Co4La3Sn13 has no energy gap: it is a metal. The accepted value for the energy gap of CoGeTe is 0.6 eV.